Experimental results

In the laboratory, SrPd2Sb2 (P4/nmm, polycrystal, CaBe2Ge2 type, low-Tc (1.4 K) superconducting phase, minor impurity phase present, along c, 298 K) shows a unit cell of c = 10.629 Å.

According to lab measurements, Ca3Al2O6(CaCl2)0.5(Ca(OH)2)0.37(CaCO3)0.13(H2O)11 (hydrocalumite, natural, minor MgO and alkali impurities) has a unit cell of a = 10.017 Å, b = 11.512 Å, c = 16.286 Å.